Reported measurements

Measurements on Tl (α, for Tl, in the basal plane) yield an activation energy of diffusion of 0.98 eV.
Measurements on Mo (polycrystal, for Mo, 2173 to 2353 K) yield an activation energy of diffusion of 4.4 eV.